[measured] (Mo0.8Ru0.2)80P10B10 (amorphous, metallic glass): superconducting temperature = 8.71 K
[measured] Ta3Sn (Pm-3n, A15): superconducting temperature = 6.4 K